Laboratory data

As measured, Ca2BaSi3O9 (walstromite, natural, triclinic cell) is found to have a unit cell of a = 6.743 Å, b = 9.607 Å, c = 6.687 Å.
Cs2CuCl4 (tetragonal, preliminary cell, structure not solved) was studied experimentally, and its unit cell equals a = 5.259 Å.
Mg2Ga5 (Mg2Ga5 type, tI28) was studied experimentally, and its unit cell equals a = 8.627 Å, c = 7.111 Å.
As measured, Ir2Lu (Fd-3m, C15) is found to have a unit cell of a = 7.443 Å.
FeAs (MnP type (B31)) was studied experimentally, and its unit cell equals a = 6.02 Å, b = 5.43 Å, c = 3.37 Å.
TbInAu (P-62m, powder, Fe2P type) was studied experimentally, and its unit cell equals c = 3.94 Å.
BaFe12O19 (M phase (hexagonal)) was studied experimentally, and its unit cell equals a = 5.89 Å, c = 23.2 Å.
Na2Ce2Sr6(PO4)6(OH)2 (P-3, apatite) was studied experimentally, and its unit cell equals c = 7.182 Å.
Ti0.210Ni0.290Ga0.500 (298 K) was studied experimentally, and its unit cell equals a = 11.84 Å.
As measured, LuB4 (P4/mbm, ThB4 type) is found to have a unit cell of a = 6.997 Å.
As measured, Cu5Cd8 (I-43m, gamma-brass) is found to have a unit cell of a = 9.635 Å.
As measured, MnS2 (Pa-3, pyrite, 343 K) is found to have a unit cell of a = 6.108 Å.
As measured, NH4ClO4 (cubic, high-temperature phase, above 240 C) is found to have a unit cell of a = 7.63 Å.
As measured, GaAsO4 (trigonal, quartz form, 293 K) is found to have a unit cell of a = 4.993 Å, c = 11.366 Å.
Ni3N (L'3, subcell) was studied experimentally, and its unit cell equals a = 2.67 Å, c = 4.31 Å.
MoB2 (hexagonal) was studied experimentally, and its unit cell equals a = 3.05 Å, c = 3.11 Å.